Reported measurements

Nb0.753Ga0.247 (annealed 2 h at 800 C) | experimental | unit cell a = 5.173 Å
Sr(Mg0.5Te0.5)O3 ((NH4)3FeF6 type) | experimental | unit cell a = 7.94 Å
Li2Pt(OH)6 (P-31m, Li2Pt(OH)6 type) | experimental | unit cell a = 5.362 Å, c = 4.647 Å
Fe(NH3)6Br2 (J1_1 type) | experimental | unit cell a = 10.49 Å
Ta2O5 (β, orthorhombic) | experimental | unit cell c = 3.898 Å
EuBO3 (L-EuBO3 (triclinic, vaterite-related)) | experimental | unit cell a = 6.468 Å, b = 6.477 Å, c = 6.22 Å
Li4CdGe2S7 (monoclinic) | experimental | unit cell a = 16.835 Å, b = 6.787 Å, c = 10.15 Å
Y2C3 (body-centred cubic) | experimental | unit cell a = 8.227 Å
Gd3Ga5O12 (Ia-3d, garnet, high-purity stoichiometric) | experimental | unit cell a = 12.376 Å
CdTe (F-43m, film, zincblende, strained, annealed in CdCl2 at 470 C, Te excess) | experimental | unit cell a = 6.471 Å
CuInS2 (I-42d, chalcopyrite) | experimental | unit cell a = 5.55 Å, c = 11.08 Å
(Fe4B4)15Sm17 (P42/n) | experimental | unit cell a = 7.098 Å, c = 58.69 Å
Pu3U (eta, tetragonal, tentative cell, phase unstable at room temperature) | experimental | unit cell a = 10.57 Å, c = 10.76 Å
Bi4Ti3O12 | experimental | unit cell b = 5.449 Å, c = 32.84 Å
CuInS2 (tetragonal) | experimental | unit cell a = 5.517 Å, c = 11.05 Å
Au3Hg (P63/mmc, ζ, Mg type, phase range 21-26% Hg) | experimental | unit cell a = 2.914 Å, c = 4.803 Å
Cs3TiF7 (P4/mbm, K3SiF7 type) | experimental | unit cell a = 8.473 Å, c = 6.313 Å
Fe5Si3 (P63/mcm, Mn5Si3 type) | experimental | unit cell a = 6.755 Å, c = 4.717 Å
K4Na12Be8Si28O72(H2O)18 (lovdarite) | experimental | unit cell a = 39.58 Å, b = 6.93 Å, c = 7.15 Å
Cu2S (chalcocite, monoclinic) | experimental | unit cell a = 15.23 Å, b = 11.88 Å, c = 13.5 Å
Ba8CoRh6O21 (modulated BaNiO3-related, modulated structure with two c-axis subcell repeats) | experimental | unit cell a = 10.043 Å
AgHg | experimental | unit cell a = 3 Å, c = 4.86 Å
InAlCoO4 (R-3m, (1,1)-type) | experimental | unit cell a = 3.302 Å
Na3Ca3GaP4 (hexagonal, 200 K) | experimental | unit cell a = 9.174 Å, c = 7.035 Å
K2SO4 (β) | experimental | unit cell a = 7.485 Å, b = 10.067 Å, c = 5.726 Å
UO2.34 (oxidised at 150 C, broadened lines, slight loss of cubic symmetry) | experimental | unit cell a = 5.4 Å
Co (hexagonal) | experimental | unit cell a = 2.505 Å
LuFeO3 (GdFeO3 type) | experimental | unit cell a = 5.21 Å, b = 7.56 Å, c = 5.55 Å
Au3Cd (α1, face-centred tetragonal) | experimental | unit cell a = 4.116 Å, c = 4.137 Å
LaMnO3 (powder, orthorhombic perovskite, doubled monoclinic pseudo-cell (a = c), 11% of Mn as Mn4+, 298 K) | experimental | unit cell a = 7.872 Å, b = 7.742 Å, c = 7.872 Å
K5Ti3F14 (P4/mnc, chiolite type) | experimental | unit cell a = 7.771 Å, c = 11.63 Å
Zr2Rh (I4/mcm, CuAl2 type, reacted at 1130 C) | experimental | unit cell a = 6.49 Å, c = 5.605 Å